Experimental results

Re2O7 (298 K) by measurement -> standard entropy 207.5 J/(mol K)
Ca(H2PO4)2(H2O) (triclinic) by measurement -> standard entropy 260 J/(mol K)
Ca2SnO4 (298 K) by measurement -> standard entropy 128.3 J/(mol K)
MnMoO4 (298 K) by measurement -> standard entropy 136 J/(mol K)
PbSe (second-law value extrapolated from high temperature, 298.15 K) by measurement -> standard entropy 109.6 J/(mol K)
FeO(OH) (goethite) by measurement -> standard entropy 59.2 J/(mol K)
AgO by measurement -> standard entropy 57.35 J/(mol K)
Sn (white tin, 298 K) by measurement -> standard entropy 51.5 J/(mol K)
Nb (bcc, 298 K) by measurement -> standard entropy 36.401 J/(mol K)
Fe2O3 (α, 298 K) by measurement -> standard entropy 87.44 J/(mol K)
PbCO3 (Pnma, orthorhombic, 298 K) by measurement -> standard entropy 130.96 J/(mol K)
NaAlSiO4 (nepheline, adjusted for consistency with phase equilibria, 298 K) by measurement -> standard entropy 124.35 J/(mol K)
Cu2S (orthorhombic, 298 K) by measurement -> standard entropy 120.9 J/(mol K)
LiI (298 K) by measurement -> standard entropy 86 J/(mol K)
InI (Cmcm, 298 K) by measurement -> standard entropy 123.8 J/(mol K)
S (rhombic, 298.15 K) by measurement -> standard entropy 31.93 J/(mol K)
WCl4 (298 K) by measurement -> standard entropy 192 J/(mol K)
Hg2Cl2 (calomel, tetragonal, 298 K) by measurement -> standard entropy 192.54 J/(mol K)
UN1.73 (α, 298 K) by measurement -> standard entropy 65.86 J/(mol K)
K2O (298 K) by measurement -> standard entropy 94.14 J/(mol K)
AgCd (298 K) by measurement -> standard entropy 98.3 J/(mol K)
AlAs (298.15 K) by measurement -> standard entropy 60.25 J/(mol K)
AlF3 (298.15 K) by measurement -> standard entropy 66.48 J/(mol K)
Ga (298 K) by measurement -> standard entropy 41.1 J/(mol K)
P4S10 (298 K) by measurement -> standard entropy 381.7 J/(mol K)
HIO3 (orthorhombic) by measurement -> standard entropy 117 J/(mol K)
CaCO3 (aragonite, 298 K) by measurement -> standard entropy 89.8 J/(mol K)
Na3UO4 (cubic, 298 K) by measurement -> standard entropy 198.2 J/(mol K)
UO2SO4(H2O)3 (298.15 K) by measurement -> standard entropy 274.09 J/(mol K)
FeCr2O4 (spinel, normal spinel, includes magnetic entropy, 298 K) by measurement -> standard entropy 152.2 J/(mol K)
NaPO3 (rhomb, 298 K) by measurement -> standard entropy 95.5 J/(mol K)
C (graphite, 298 K) by measurement -> standard entropy 6 J/(mol K)